[lab-measured] Na: pressure derivative of the bulk modulus = 3.9
[lab-measured] KBr (Fm-3m, NaCl structure): pressure derivative of the bulk modulus = 5.47
[lab-measured] Fe2O3: pressure derivative of the bulk modulus = 4.5
[lab-measured] SiO2 (amorphous, adiabatic): pressure derivative of the bulk modulus = -6
[lab-measured] SiO2 (quartz, isothermal): pressure derivative of the bulk modulus = 5.99
[lab-measured] KCl (Fm-3m, sylvite, adiabatic modulus): pressure derivative of the bulk modulus = 5
[lab-measured] NaCl (800 K): pressure derivative of the bulk modulus = 6.14
[lab-measured] AgBr: pressure derivative of the bulk modulus = 6.961
[lab-measured] Sr: pressure derivative of the bulk modulus = 2.47
[lab-measured] C70 (R-3m, rhombohedral (rh), 296 K): pressure derivative of the bulk modulus = 14.3